Values from experiment

| composition | density [g/cm³], experimental |
|---|---|
| Ag2Te (orthorhombic, 298 K) | 8.4 |
| SiO2 (low quartz, theoretical (X-ray) density) | 2.6 |
| C (Fd-3m, diamond, type I, mean of 19 stones, 298 K) | 3.5 |
| BaAl12O19 | 3.7 |
| Na4Al3Si3O12Cl (sodalite) | 2.3 |
| Mg6Al2(CO3)(OH)16(H2O)4 (manasseite) | 2 |
| Al2CO (P63mc, wurtzite) | 3.1 |
| Be (initial density of shock-wave samples) | 1.9 |
| NiFe2O4 (trevorite) | 5.3 |
| MgO (Fm-3m, periclase, specific gravity) | 3.6 |
| Lu2O3 (Ia-3, cubic) | 9.4 |
| CaMg2Sb2 (P-3m1, Al2CaSi2 type) | 4 |
| V2O5 (Pmmn, orthorhombic, calculated from X-ray cell, 293 K) | 3.4 |
| As (gray, 287.2 K) | 5.7 |
| CaMg2Cl6(H2O)12 (tachhydrite) | 1.7 |
| CoAl2O4 (Fd-3m, spinel) | 4.5 |
| Ni6Fe2(CO3)(OH)16(H2O)4 (R-3m, reevesite) | 2.9 |
| Yb2O2S | 8.7 |
| TiO2 (I41/amd, anatase, specific gravity) | 3.8 |
| Na3AlF6 (α, cryolite) | 3 |
| Ca4Al2O7(H2O)19 (trigonal-hexagonal, 298 K) | 1.8 |
| HFeO2 (goethite, specific gravity of mineral) | 4.2 |
| CaFeSbAs2O7 (I41/a, stenhuggarite, calculated from X-ray cell) | 4.6 |
| CaO (Fm-3m, halite, calculated from molar volume) | 3.4 |